formula, source, unit cell
"GdFeB4 (YCrB4 type, 298 K)", experimental, a = 5.918 Å
"NaUF4 (P-6, hexagonal, low-temperature)", experimental, "a = 6.167 Å, c = 3.77 Å"
LiTiS2 (along c), experimental, c = 6.195 Å
Tl2Ba2Ca2Cu3O10 (I4/mmm), experimental, "a = 3.85 Å, b = 3.85 Å, c = 35.88 Å"